Measured properties

## V30Fe10Ti35Cr25 (Im-3m, bcc)
Measured results
unit cell: a = 3.042 Å

## Ba2NaNb5O15 (orthorhombic tungsten bronze, a and b axes swapped relative to other setting)
Measured results
unit cell: a = 17.626 Å, b = 17.592 Å

## Cu3FeS4 (tetragonal, chalcopyrite-like, leach residue of bornite)
Measured results
unit cell: a = 5.26 Å, c = 10.46 Å

## SiO2 (tridymite, hexagonal)
Measured results
unit cell: a = 5.05 Å, c = 8.26 Å

## Ti4AlN3 (hexagonal, 1008 K)
Measured results
unit cell: a = 3.01 Å, c = 23.522 Å

## Nb2N (P63mc, hexagonal)
Measured results
unit cell: a = 3.056 Å, c = 4.995 Å

## TbP5O14 (type II)
Measured results
unit cell: a = 12.91 Å, b = 12.8 Å, c = 12.48 Å

## Fe36Cr12Mo10 (chi, bcc)
Measured results
unit cell: a = 8.92 Å

## HgI2 (γ)
Measured results
unit cell: a = 4.22 Å, c = 23.7 Å

## RbC8 (orthorhombic)
Measured results
unit cell: a = 4.926 Å, b = 8.532 Å, c = 22.472 Å

## U3Si5
Measured results
unit cell: a = 3.843 Å, c = 4.069 Å

## Sm3S4 (I-43d, Th3P4 type)
Measured results
unit cell: a = 8.528 Å

## Se (α, monoclinic (A22))
Measured results
unit cell: a = 9.07 Å, b = 9.09 Å, c = 11.63 Å

## Ti3Zn2O8 (ordered spinel)
Measured results
unit cell: a = 8.395 Å

## Be3Al2Si6O18 (P6/mcc, beryl)
Measured results
unit cell: a = 9.227 Å, c = 9.218 Å

## K2CdNi(NO2)6 (J2_1 or related cubic structure)
Measured results
unit cell: a = 10.3 Å

## Ce11Hg45 (Sm11Cd45 type)
Measured results
unit cell: a = 21.857 Å

## AgGa0.7In0.3Se2 (I-42d, chalcopyrite)
Measured results
unit cell: a = 6.023 Å, c = 11.133 Å

## PuC0.85 (Fm-3m, NaCl type)
Measured results
unit cell: a = 4.958 Å

## BaSn(PO4)2 (298 K)
Measured results
unit cell: a = 8.214 Å, b = 5.246 Å, c = 7.894 Å

## Na2CO3(H2O)10 (natron)
Measured results
unit cell: a = 12.76 Å, b = 9.01 Å, c = 13.47 Å

## ZnGa2S4 (tetragonal)
Measured results
unit cell: c = 10.363 Å

## UOSe (P4/nmm, PbFCl type)
Measured results
unit cell: c = 6.978 Å

## Ce (Fm-3m, α (fcc), low-temperature allotrope)
Measured results
unit cell: a = 4.85 Å

## RbN3 (I4/mcm, I, tetragonal, 298 K)
Measured results
unit cell: a = 6.36 Å

## Ca7.8Na2.16K0.72(H2O)46.08Si35.1Al18.9O108 (R-3m, levyne (LEV))
Measured results
unit cell: a = 13.338 Å, c = 23.014 Å

## Fe (Fm-3m, fcc, 1373 K)
Measured results
unit cell: a = 3.66 Å

## YCo3B2 (P6/mmm, 298 K)
Measured results
unit cell: a = 5.051 Å

## Cs6AlSb3 (monoclinic)
Measured results
unit cell: a = 10.845 Å, b = 6.507 Å, c = 12.707 Å

## U3Si (I4/mcm, tetragonal)
Measured results
unit cell: a = 6.03 Å, c = 8.696 Å

## CrS1.22 (monoclinic deformed NiAs type, Cr-rich phase boundary, about 55 at.% S)
Measured results
unit cell: a = 5.98 Å, b = 3.44 Å, c = 5.68 Å

## CaFe0.06Ti0.94O3 (powder, distorted perovskite, Pcmn setting)
Measured results
unit cell: a = 5.389 Å, b = 7.648 Å, c = 5.437 Å